- SmTaO4 (C2/c): density (measured) 8.55 g/cm³
- BaCO3 (witherite, pigment, specific gravity): density (measured) 4.3 g/cm³
- Pb6Bi2S9 (beegerite, specific gravity of natural mineral): density (measured) 7.27 g/cm³
- Cu (annealed wire, 293 K): density (measured) 8.89 g/cm³
- LiYF4: density (measured) 3.99 g/cm³
- CoSO4(H2O)7 (P21/c, bieberite): density (measured) 1.948 g/cm³
- SiO2 (quartz, average value, from specific gravity): density (measured) 2.65 g/cm³
- NH4MgCl3(H2O)6: density (measured) 1.46 g/cm³
- KAlSi3O8 (microcline): density (measured) 2.54 g/cm³
- LiMnPO4 (lithiophilite, specific gravity): density (measured) 3.34 g/cm³
- KNO3 (273 K): density (measured) 2.1126 g/cm³
- Rb2CeO3 (R-3m, powder, high-temperature, α-NaFeO2 type): density (measured) 4.94 g/cm³
- KBr (Fm-3m, NaCl type): density (measured) 2.754 g/cm³
- PuB2 (hexagonal): density (measured) 12.47 g/cm³
- La4Ge3Se8S4 (rhombohedral, calculated from X-ray cell): density (measured) 5.328 g/cm³
- FeZr(PO4)2(H2O)4 (P21/c, mahlmoodite, calculated from X-ray cell): density (measured) 2.877 g/cm³
- CuFeO2 (R-3m, delafossite, calculated from lattice constants): density (measured) 5.503 g/cm³
- CaB3O3(OH)5(H2O)4 (P21/c, inyoite, X-ray density): density (measured) 1.87 g/cm³
- U (γ, high-temperature phase): density (measured) 18.06 g/cm³
- In (293 K): density (measured) 7.289 g/cm³
- Bi (vacuum distilled, 293 K): density (measured) 9.781 g/cm³
- KAlSi3O8 (adularia, natural mineral): density (measured) 2.55 g/cm³
- EuS (Fm-3m, powder, NaCl type, 303 K): density (measured) 5.793 g/cm³
- B2O3 (amorphous, glass, 0.01 mol% Na2O): density (measured) 1.852 g/cm³